Experimental results

composition	Young's modulus (measured) [GPa]
Al2O3 (film, α, thermally grown scale on Kanthal APM)	356
C (graphite, along c)	36
Cr (whisker, along its axis)	240
In (electrodeposit)	10.8
Ga2O3 (C2/m, β, Voigt average of measured single-crystal stiffnesses, 298 K)	228
W (before neutron irradiation)	371.77
Zn	94
Ti (hexagonal, along c)	144
ZrH1.9 (ε, tetragonal, 300 to 700 K)	69
SiC (ceramic, pressureless sintered)	411.6
W	406.8
Si0.11Ge0.89 (film, polycrystalline film 18 nm thick)	113
Ca (Fm-3m, fcc)	20
ZrO2 (298 K)	186
Rh	378.7
Fe (cubic, 298 K)	205.87
Si ((100) face, (100) wafer)	130
BeO (ceramic, commercial dense ceramic, 293 K)	269
Al (polycrystal, rolled)	67.6
Al2O3 (ceramic, 99.9% pure)	375
Nb4AlC3 (polycrystal, highly textured, slip-cast in magnetic field, spark plasma sintered, in the basal plane)	365
ZrO2 (Fm-3m, fluorite)	220
Al2O3 (ceramic, >99.8% pure, grain size 1.75 um)	407
MgB2 (60 mN load, inclusion grains in sintered sample)	385
Cu (polycrystal, fine bonding wire, from stress-strain curve, 298 K)	102.8
Gd (hcp)	55.8
Ca	21
C (diamond, along [111])	1200
SiC (sample density 3.128 g/cm3, 298 K)	401
NbSe3 (along chain axis, 298 K)	250
CdSe (P63mc)	42
Pb (Fm-3m, fcc)	13.8